Experimental results

composition & method & hyperfine field [T] \\
\hline
NpP (site I, for Np, 4.2 K) & experiment & 330 \\
Gd (at dilute Sn-119 impurity, about 0.5 at.% Sn, for Sn, 4.5 K) & experiment & 32 \\
Fe2SiO4 (Pnma, fayalite (olivine), M2 site, low temperature, approximate, for Fe) & experiment & 15 \\
Fe3Si (site B, component in multiphase sample, possibly amorphous, for Fe) & experiment & 31 \\
Ho (for Ho) & experiment & 770 \\
Fe (powder, metallic iron phase in a reduced Nb-containing iron oxide sample, for Fe, 298 K) & experiment & 33 \\
GdBaFe2O5.019 (powder, Fe2+ site, charge-ordered state, approximate, for Fe) & experiment & 8 \\
Fe3Ga (Fm-3m, DO3, A site, for Fe, 298 K) & experiment & 20 \\